Table 3. Band gap of some solids
Material	Eg (eV)
ZrS3	2.1
Zr0.25Nb0.75	0